| compound | refractive index, experimental |
|---|---|
| CdS (at 10600 nm, hexagonal (6mm), in the basal plane) | 2.226 |
| K2CrO4 (at 589 nm, tarapacaite, middle principal value) | 1.74 |
| Eu2SiO4 (at 589 nm, greatest principal value) | 1.86 |
| CaSiO3 (at 589 nm, wollastonite, mean index) | 1.63 |
| GaP | 3.31 |
| NaH2AsO4(H2O) (at 589 nm, middle principal value, 298 K) | 1.553 |
| Ni2CO3(OH)2 (at 589 nm, least principal value) | 1.67 |
| YAlO3 (Pnma, Nd-doped laser crystal) | 1.96 |
| BaF2 (Fm-3m, fluorite, Nd-doped laser crystal) | 1.47 |
| CdTe (in the infrared) | 2.7 |
| KMgCl3(H2O)6 (at 589 nm, carnallite, single value) | 1.48 |
| NH4H2AsO4 (at 1000 nm, in the basal plane) | 1.5583 |
| MnSeO3(H2O)2 (P21/c, at 589 nm, monoclinic, least principal value) | 1.636 |
| InAs (at the band gap energy) | 3.52 |
| ZrO2 (film, metastable cubic, deposited at 300 C) | 1.94 |
| SnO2 (at 589.3 nm, cassiterite, in the basal plane) | 2.006 |
| FeOOH (at 589 nm, goethite (α), least principal value) | 2.26 |
| YAlO3 (Pnma, perovskite, average index, Ce-doped) | 1.97 |
| Ca5Si2O8CO3 (at 589 nm, spurrite, middle principal value) | 1.674 |
| InP (zincblende, at photon energy near the band gap, 300 K) | 3.45 |
| MgF2 (at 3400 nm, in the basal plane, 293 K) | 1.3554 |
| Ag2HPO4 (at 589 nm, greatest principal value) | 1.8036 |
| Bi12SiO20 (at 515 nm) | 2.6 |
| GaSb (near the band gap, on its long-wavelength side, 300 K) | 3.8 |
| KAl3Si3O10(OH)2 (at 590 nm, muscovite, middle principal value) | 1.596 |
| MnSO4(H2O)5 (P-1, at 589 nm, jokokuite, least principal value) | 1.498 |
| KClO4 (at 589 nm, greatest principal value, 298 K) | 1.4769 |
| S (at 671 nm, α, orthorhombic, middle principal value) | 2.0171 |
| Nd2O3 (film, at 2000 nm, varies with substrate temperature) | 1.95 |
| AlN (P63mc, wurtzite) | 2.1 |
| Al2Si2O5(OH)4 (at 589 nm, kaolinite, least principal value) | 1.558 |
| LiYF4 (along c) | 1.471 |